Experimental results

By experiment, one obtains for Al2O3 (at 900 nm, sapphire) a birefringence of 0.0079.